Measured properties

compound	refractive index (measured)
Mg3BeAl8O16 (at 589 nm, taaffeite, natural gemstone 2, along c)	1.7167